Cs(UO2)(NO3)3 (R-3c) by measurement -> unit cell a = 9.64 Å, c = 19.51 Å
V2Ga5 (P4/mbm, Mn2Hg5 structure) by measurement -> unit cell a = 8.96 Å
Pb2Cu(AsO4)(SO4)(OH) (arsentsumebite) by measurement -> unit cell a = 8.85 Å, b = 5.92 Å, c = 7.84 Å
Gd4Ge3O11(OH)2 (triclinic cell) by measurement -> unit cell a = 6.713 Å, b = 9.349 Å, c = 10.128 Å
CrGe (P213, FeSi type) by measurement -> unit cell a = 4.78 Å
BaTiO3 (powder, tetragonal) by measurement -> unit cell a = 3.994 Å, c = 4.038 Å
Cr3P (I-4, Fe3P type) by measurement -> unit cell a = 9.186 Å, c = 4.558 Å
CsNiVF6 (cubic) by measurement -> unit cell a = 10.36 Å
Cu2CoGeSe4 (tetragonal) by measurement -> unit cell a = 5.561 Å, c = 5.5 Å
Ba2Si3O8 (monoclinic) by measurement -> unit cell a = 12.486 Å
SrLaVO4 (powder, tetragonal, sample contained La2O3 impurity) by measurement -> unit cell a = 3.87 Å, c = 12.7 Å
ZnO (P63mc, film, wurtzite, Al-doped, on Al2O3, deposited at 300 C, 300 K) by measurement -> unit cell c = 5.18 Å